Experimental results

composition & method & Curie-Weiss temperature [K] \\
\hline
CePd2Si2 & experiment & -57 \\
MnCrO3 (ilmenite type, triclinic, fit above 130 K) & experiment & -380 \\
CuClLa(Nb0.2Ta0.8)2O7 (P4/mmm) & experiment & -2.5 \\
Bi0.5Sr0.4Pb0.1Fe0.5Cr0.25Nb0.25O3 (ceramic, double perovskite, before increased pre-sintering, spin-frustrated) & experiment & 251 \\
Th0.60U0.40Co2Ge2 (I4/mmm, polycrystal, ThCr2Si2 type) & experiment & -180 \\
Gd2Cl3 & experiment & -166 \\
U3Bi4 (I-43d, Th3P4 type) & experiment & 110 \\
YbNi3Al9 (R32, ErNi3Al9 type, Curie-Weiss fit above 80 K, along c) & experiment & 12 \\
EuRu4P12 (Im-3, filled skutterudite, Curie-Weiss fit above 50 K, along [110]) & experiment & 21 \\
(Pd0.975Ag0.025)0.99Fe0.01 & experiment & 27 \\
Ce (dhcp) & experiment & -38 \\
Er2Co3Si5 & experiment & 3.1 \\
Na2NiAlF7 & experiment & -24 \\
YbPd3 (Pm-3m, AuCu3 type) & experiment & 0 \\
VCl3 (hexagonal) & experiment & -30.1 \\
FeSi (fit above 443 K) & experiment & -107 \\
UN & experiment & -310 \\
ErNiSn (Pnma, TiNiSi type) & experiment & 6 \\
NaO2 (II) & experiment & 33 \\
XeMnF6 & experiment & 0 \\
MnS (α, approximate, short fit range above Néel temperature) & experiment & -465 \\
MnCl2 & experiment & 3 \\
Gd (α, fit 418-623 K) & experiment & 302 \\
TbRhSi3 & experiment & -18 \\